In4S5 has a 0.9 eV bandgap. Consider Ga0.6In0.4Sb, which has a bandgap of around 0.4 eV. ZnIn2S4 (hexagonal) is a semiconductor whose bandgap is 2.29 eV. Ga0.6In0.4As (E_g = 0.9 eV) is a semiconductor.